Measured properties

Q: What unit cell has been measured for USi3 (ι, cubic)?
A: a = 4.03 Å.

Task: give the experimental result for KAl0.973Fe0.027Si2O6 (leucite, tetragonal, synthesised at 1060 °C, 1 atm; nominal composition).
Answer: unit cell a = 13.104 Å, c = 13.759 Å

Task: give the experimental result for CaSO4 (anhydrite).
Answer: unit cell a = 6.99 Å, b = 7 Å, c = 6.24 Å

Q: What unit cell has been measured for BaCeO3 (orthorhombic)?
A: a = 6.212 Å, b = 6.235 Å, c = 8.781 Å.

Q: What unit cell has been measured for NiFe1.75Al0.25O4 (annealed)?
A: a = 8.306 Å.

Q: What unit cell has been measured for AmSb (Fm-3m, rocksalt, as cast)?
A: a = 6.243 Å.

Q: What unit cell has been measured for Cs0.25MoO3 (blue monoclinic bronze)?
A: a = 19.198 Å, b = 5.519 Å, c = 12.213 Å.

Q: What unit cell has been measured for La3Ge1.48Se7 (hexagonal)?
A: a = 10.766 Å, c = 6.08 Å.

Q: What unit cell has been measured for NaSeH (rock-salt type (radical centres), high-temperature phase)?
A: a = 6.26 Å.

Q: What unit cell has been measured for HAl(UO2)4(PO4)4(H2O)16 (sabugalite)?
A: a = 19.426 Å, b = 9.843 Å, c = 9.85 Å.

Q: What unit cell has been measured for TiH1.95 (Fm-3m, fcc)?
A: a = 4.454 Å.

Task: give the experimental result for Hf (Im-3m, bcc, 2273 K).
Answer: unit cell a = 3.61 Å

Q: What unit cell has been measured for IrLu (Pm-3m, CsCl type)?
A: a = 3.332 Å.

Task: give the experimental result for Mg3N2 (Ia-3, Mn2O3 type).
Answer: unit cell a = 9.95 Å

Q: What unit cell has been measured for CrSb (P63/mmc, NiAs type, composition may deviate from nominal)?
A: a = 4.11 Å, c = 5.47 Å.

Task: give the experimental result for Zn(H2O)6TiF6 (J6_1 type).
Answer: unit cell a = 9.57 Å, c = 9.9 Å

Task: give the experimental result for LaCrO3 (orthorhombic).
Answer: unit cell c = 7.753 Å

Task: give the experimental result for Mn (Im-3m, bcc, above 1143 C, high-temperature phase).
Answer: unit cell a = 3.08 Å

Task: give the experimental result for AsCo0.10Cr0.90 (MnP type, 293 K).
Answer: unit cell a = 5.604 Å, b = 3.443 Å, c = 6.187 Å

Task: give the experimental result for TiO1.15 (powder, cubic, quenched from 1000 C, vacancy-containing, 298 K).
Answer: unit cell a = 4.169 Å

Task: give the experimental result for La0.33TaO3 (tetragonal perovskite).
Answer: unit cell a = 3.92 Å, c = 7.88 Å

Task: give the experimental result for Ge (300 K).
Answer: unit cell a = 5.65 Å

Task: give the experimental result for ScNiB4 (298 K).
Answer: unit cell a = 5.785 Å

Task: give the experimental result for LiFePO4 (powder, olivine, hydrothermal-type synthesis at 30 r/min; axis setting with b longest).
Answer: unit cell a = 6.01 Å, b = 10.29 Å, c = 4.688 Å